Mg3(OH)2Si4O10 (Cc, talc 2M1) | measured | density 2.8 g/cm³
Sr (at STP) | measured | density 2.6 g/cm³
KAl(SO4)2 | measured | density 2.8 g/cm³
SrCdSnS4 (orthorhombic, calculated from X-ray cell) | measured | density 4.1 g/cm³
Sm (293 K) | measured | density 7.5 g/cm³
Pb24Mg9(Si9AlO28)(SiO4)(BO3)(CO3)10(OH)14O4 (P-1, roymillerite, calculated from X-ray cell) | measured | density 6 g/cm³
Ag8GeS6 (argyrodite, specific gravity of mineral) | measured | density 6.1 g/cm³
Fe4As5O13 (schneiderhöhnite) | measured | density 4.3 g/cm³
SiO2 (quartz, given as specific gravity) | measured | density 2.7 g/cm³
Mn3Al2(SiO4)3 (Ia-3d, garnet (spessartine), pure synthetic) | measured | density 4.2 g/cm³
Al2O3 (ceramic, sintered) | measured | density 4 g/cm³
SiO2 (tridymite, monoclinic) | measured | density 2.3 g/cm³